When Th (polycrystal, annealed, average value, 298 K) is measured, the shear modulus is 28 GPa.

Researchers measured LiF and found that its shear modulus is 49 GPa.

When Mn is measured, the shear modulus is 76 GPa.

When Tl (hexagonal) is measured, the shear modulus is 2.8 GPa.

When Mg1.82Fe0.18SiO4 (Fd-3m, ringwoodite, anhydrous, aggregate average) is measured, the shear modulus is 120 GPa.

When Si (isotropic-solid value) is measured, the shear modulus is 68 GPa.

When Sn is measured, the shear modulus is 17 GPa.

Researchers measured BeO (ceramic, Thermalox grade, sample density 2.84 g/cm3) and found that its shear modulus is 145 GPa.

When Ni (polycrystal, soft, 293 K) is measured, the shear modulus is 76 GPa.

When Y (P63/mmc, hcp) is measured, the shear modulus is 26 GPa.

When Pt (Fm-3m, fcc, annealed, 298 K) is measured, the shear modulus is 61 GPa.

Researchers measured Mg (polycrystal) and found that its shear modulus is 17 GPa.

Researchers measured Tb (P63/mmc, hcp) and found that its shear modulus is 23 GPa.

Researchers measured AlPO4 (berlinite, isotropic average, constant electric field, 298 K) and found that its shear modulus is 33 GPa.

When Al67Ti25Ni8 (Pm-3m, L1_2) is measured, the shear modulus is 82 GPa.

Researchers measured BeO (P63mc, bromellite) and found that its shear modulus is 162 GPa.

Researchers measured Pd64Fe16P20 (amorphous) and found that its shear modulus is 33 GPa.

Researchers measured Sn and found that its shear modulus is 20 GPa.

Researchers measured Cd (along 30 deg from c) and found that its shear modulus is 18 GPa.

When Mg2SiO4 (ringwoodite) is measured, the shear modulus is 119 GPa.

When GeO2 (amorphous, vitreous, 77 K) is measured, the shear modulus is 19 GPa.

When Au (value used in dislocation work-hardening analysis) is measured, the shear modulus is 25 GPa.

Researchers measured MgO (Fm-3m, periclase (rocksalt), adiabatic, 298 K) and found that its shear modulus is 130 GPa.

Researchers measured RbCaF3 (Pm-3m, perovskite, Hill average of measured single-crystal constants, 298 K) and found that its shear modulus is 27 GPa.